## La0.45Pr0.45Sr0.1Ga0.8Mg0.2O2.85 (ceramic, cubic perovskite, from total electrical conductivity, for O)
Experimental results
activation energy of ionic conduction: 0.91 eV

## AgCl (powder, 0.2 um cubic emulsion grains, surface-generated interstitials, for Ag)
Experimental results
activation energy of ionic conduction: 0.53 eV

## SrBi2Ta1.9W0.1O9 (ceramic, intrinsic region, for O, 573 to 973 K)
Experimental results
activation energy of ionic conduction: 2 eV

## KH2PO4 (SO4 doped, for H)
Experimental results
activation energy of ionic conduction: 0.52 eV

## KCl (intrinsic, zone refined, below the high-temperature slope change, for K)
Experimental results
activation energy of ionic conduction: 1.8 eV

## Ba2In2O5 (ceramic, disordered phase above the 880 C order-disorder transition, in air, approximate, for O)
Experimental results
activation energy of ionic conduction: 1 eV

## Li3PS4 (β, crystalline, synthesised in THF, for Li)
Experimental results
activation energy of ionic conduction: 0.36 eV

## LiNbO3 (in air, from fit of conductivity times T, for Li, 673 to 973 K)
Experimental results
activation energy of ionic conduction: 1.3 eV